Experimental results

Si by measurement -> cohesive energy 450.7 kJ/mol
Co (0 K) by measurement -> cohesive energy 427 kJ/mol